Values from experiment

composition	Young's modulus (lab-measured) [GPa]
Be (hcp, average)	303
TiC (film)	500
Zn (hexagonal)	92.18
Ti (polycrystal)	103.4
SiC (approximate value, 293 K)	470
Cd (373 K)	57.86
BN (ceramic, hexagonal, hot-pressed, 97% BN, parallel to molding pressure, 1253 K)	11.4
Ag (fcc, low-temperature limit)	87.02
Ta (bcc, low-oxygen end of the oxygen solid solution)	176.52
Ti (polycrystal, hcp, Hill average of single-crystal constants)	114.6
Y2O3 (298 K)	175
Pd (fcc, 293 K)	121
Al2O3 (ceramic, sintered, bulk density 3.8)	363
Cr0.415Al0.585N (Fm-3m, film, cubic B1)	370
GaAs (computed from single-crystal stiffnesses, along [111])	141.2
Mo (bcc, 293 K)	330
Cu (commercial-purity C1100)	130
WC (298 K)	697
Mn0.495Zn0.565Fe1.98O4 (polycrystal, apparent density 4.85 g/cm3)	161
C (polycrystal, graphite)	6.9
LiF (298 K)	129
Er (hcp)	65.9
Hf (P63/mmc, hcp)	143
AlN	294
Ni (polycrystal, annealed, commercial purity (at least 99.0% Ni))	210
SiC (ceramic, 5% porosity, 298 K)	470
Ta (polycrystal, technically pure, vacuum-arc melted, 870 K)	164
C (Fd-3m, diamond, indenter)	1140
ThO2 (ceramic, extrapolated to zero porosity)	256
SiO2 (amorphous, film, wet thermal oxide grown at 950-1050 C, 0.5-1 um thick)	49
Ti2SC (polycrystal, fully dense, fine-grained, about 6 vol% anatase impurity, 298 K)	316
ZnS (polycrystal, cubic, isotropic average from single-crystal data, 293 K)	87